[experimental] AlO(OH) (at 589 nm, diaspore, mean of principal indices): refractive index = 1.72
[experimental] Sb2S3 (film, at 550 nm): refractive index = 3
[experimental] CaAl2Si2O8 (at 589 nm, biaxial negative form, least principal value): refractive index = 1.5755
[experimental] NaH2PO4(H2O) (at 589 nm, greatest principal value, 298 K): refractive index = 1.487
[experimental] CdS (at 400 nm): refractive index = 2.58
[experimental] Ti (film, at 578 nm): refractive index = 2.64
[experimental] (ZrO2)0.89(Y2O3)0.11 (at 589 nm): refractive index = 2.1653
[experimental] HgS (at 694 nm, along c, 293 K): refractive index = 3.15